U3O8 (γ) | lab-measured | unit cell a = 8.78 Å, c = 9.18 Å